Measured properties

compound & method & Vickers hardness [GPa] \\
\hline
KH2PO4 (tetragonal, second-harmonic (doubler) cut plane, 0.1 N load, indenter diagonal 120 deg from [110], hardest direction, 298 K) & experiment & 1.49 \\
Al2O3 (ceramic, grain size 25 um, 99.9% dense) & experiment & 16 \\
MgAl2O4 (Fd-3m, ceramic, spinel, 298 K) & experiment & 14.3 \\
Y2O3 (ceramic, HV0.5, approximate) & experiment & 7 \\